Experimental results

## Fe2Si2O6 (Pbca, orthoferrosilite, mean of 4, SiB site, for Si-O)
Experimental results
bond length: 1.638 Å

## CuGaO2 (delafossite, shortest Cu-Cu distance in the layer, not the Cu-O bond, for Cu-Cu)
Experimental results
bond length: 2.98 Å

## Ce (hexagonal, ABAC stacking, phase stable from -150 to -10 C, for Ce-Ce)
Experimental results
bond length: 3.66 Å

## GeSe (β, distorted black phosphorus type, two equal shortest bonds, third is slightly longer, for Ge-Se)
Experimental results
bond length: 2.564 Å

## H2O (Fd-3m, ice Ic, hydrogen-bonded O...O distance, for O-O)
Experimental results
bond length: 2.75 Å

## Tb (P63/mmc, A3 (hcp), shorter of two near-neighbour distances, for Tb-Tb, 298 K)
Experimental results
bond length: 3.525 Å

## Ne (fcc, for Ne-Ne)
Experimental results
bond length: 3.156 Å

## ZnBr2 (CdX2 type, for Zn-Br)
Experimental results
bond length: 2.74 Å